Measured properties

- Cs (bcc, 291 K): density (measured) 1.9 g/cm³
- Cu7TlSe4 (crookesite): density (measured) 6.9 g/cm³
- Mn2Se2Cl: density (measured) 4.4 g/cm³
- Pt0.95Ir0.05: density (measured) 22 g/cm³
- KFeAs2O7 (P-1, calculated from X-ray cell): density (measured) 3.8 g/cm³
- TlNO3 (α, cubic, 418 K): density (measured) 5.3 g/cm³
- Ce2SiS5 (monoclinic): density (measured) 4.3 g/cm³
- Sb2O4 (cervantite, synthetic): density (measured) 6.6 g/cm³
- Nd (Im-3m, bcc, 1106 K): density (measured) 6.8 g/cm³
- Ca2InN (orthorhombic, X-ray density from lattice parameters, 160 K): density (measured) 3.9 g/cm³
- Cu4SnS4 (β, orthorhombic, from X-rays): density (measured) 4.9 g/cm³
- U2N2Sb (I4/mmm, (Na0.25Bi0.75)2O2Cl type): density (measured) 11 g/cm³
- TaCl4 (C2/m, monoclinic, X-ray density): density (measured) 4.3 g/cm³
- Fe0.102Ni0.898: density (measured) 8.8 g/cm³
- W5Si3 (tetragonal): density (measured) 15 g/cm³
- Mg0.86Fe0.14SiO3 (enstatite, fully dense reference density): density (measured) 3.3 g/cm³